Values from experiment

compound, source, bond length [Å]
"CsMnCl3(H2O)2 (Pcca, Cl(2) site, for Mn-Cl)", experimental, 2.5
"KLiPt(CN)4(H2O)2 (intrachain Pt-Pt spacing, for Pt-Pt)", experimental, 3.2
"ReI3 (longer of two metal-metal distances in Re3I9 cluster, for Re-Re)", experimental, 2.51
"La0.5Ca0.5Mn0.8Cu0.2O3 (Pnma, powder, orthorhombic perovskite, shortest Mn-O(2) bond, nominal composition, for Mn-O, 300 K)", experimental, 1.8357
CdF2 (for Cd-F), experimental, 2.34
"Bi4(SiO4)3 (eulytite, shortest Bi-O distance, for Bi-O)", experimental, 2.15
"ICl (β, one of two inequivalent molecules, for I-Cl)", experimental, 2.44
"Na2Co5Mo4Cl4O16 (C2/m, Co(1) site, for Co-Cl)", experimental, 2.43
"NaBeSb (P63/mmc, Ni2In type, for Be-Sb)", experimental, 2.39
PbO (for Pb-O), experimental, 2.3
"Ba8Pt4Yb3O17.5 (Pm-3m, shortest Yb-O, for Yb-O)", experimental, 2.13
"Fe (α, bcc, for Fe-Fe)", experimental, 2.481